KBi3S5 (E_g = 1.26 eV) is a semiconductor. CoTa3S6 is a metallic conductor, and has no bandgap.